Measured properties

Experiment gives Ga0.473In0.527As (film, 1.6e+15 carriers per cm³, Zn-doped, p-type, epitaxial on InP, Hall, 300 K) a hole mobility of 137 cm²/(V s).
Experiment gives Si (dopant concentration below 1e15 cm-3, 298 K) a hole mobility of 400 cm²/(V s).